## Bi0.5Pb0.5Mn0.5Ti0.5O3 (cubic perovskite)
Experimental results
magnetic order: ferromagnetic